Values from experiment

| composition | standard entropy [J/(mol K)], experimental |
|---|---|
| FeF3 (298 K) | 98 |
| Hf (298 K) | 44 |
| NiS (298.15 K) | 53 |
| Ta2O5 (298 K) | 143 |
| MgO (Fm-3m, periclase, internally consistent dataset, optimised value, 298 K) | 27 |
| FeS (α, iron-rich pyrrhotite) | 60 |
| Ta2O5 (298.15 K) | 143 |
| GaPO4 (298 K) | 105 |
| ZnSe (F-43m, zincblende, 298 K) | 70 |
| ZnWO4 (298 K) | 130 |
| KMgPO4(H2O)6 (298 K) | 330 |
| NiTi (298 K) | 53 |
| Ag2S (monoclinic, 298 K) | 144 |
| MnS2 (hauserite, 298.15 K) | 100 |
| Na3Sb (298 K) | 176 |
| NaO2 (298.15 K) | 115 |
| SiO2 (low cristobalite, 298 K) | 43 |
| Ca (298 K) | 42 |
| BaSi2O5 (298 K) | 154 |
| Y (hexagonal) | 44 |
| SiC (F-43m, beta (3C, zincblende), 298.15 K) | 17 |
| KH2AsO4 (I-42d, tetragonal, 298 K) | 155 |
| C (Fd-3m, diamond, 298 K) | 2.4 |
| BiCl3 (298 K) | 177 |